Experimental results

## NaCl
Experimental results
heat of fusion: 30.21 kJ/mol